{"formula": "Pb2.94Sb1.05S4Te1.76 (triclinic)", "source": "experimental", "unit cell": "a = 5.92 Å, b = 5.898 Å, c = 15.157 Å"}